Q: What superconducting temperature has been measured for Ba2ErCu3O7 (orthorhombic 1-2-3 perovskite, transition midpoint; oxygen content printed as 6+x, O7 nominal)?
A: 87 K.

Q: What superconducting temperature has been measured for Bi2Sr2Ca2Cu3O10 (approximate)?
A: 120 K.

Q: What superconducting temperature has been measured for HoMo6S8 (Chevrel phase, reentrant, normal again below magnetic ordering)?
A: 1.82 K.

Q: What superconducting temperature has been measured for TaS2 (2H, approximate)?
A: 0.8 K.

Task: give the experimental result for YBa2Cu3O6.6 (onset, as grown, oxygen content approximate).
Answer: superconducting temperature 70 K

Q: What superconducting temperature has been measured for Ti0.618Nb0.361Mn0.021 (Im-3m, bcc, transition midpoint; beta-annealed and quenched)?
A: 8.6 K.

Q: What superconducting temperature has been measured for RbHgC8 (stage 2)?
A: 1.46 K.

Q: What superconducting temperature has been measured for Pb0.9Mo5.1S6 (Chevrel phase)?
A: 11.7 K.

Task: give the experimental result for Mo0.009Si0.248V0.743 (Pm-3n, A15).
Answer: superconducting temperature 14 K

Task: give the experimental result for Nb3Al (Pm-3n, A15, not exactly 3:1 stoichiometry).
Answer: superconducting temperature 18.8 K

Q: What superconducting temperature has been measured for Ho0.7Lu0.3Rh4B4?
A: 7.7 K.

Q: What superconducting temperature has been measured for Bi2Sr2CaCu2O8 (Bi2212, optimally doped)?
A: 90 K.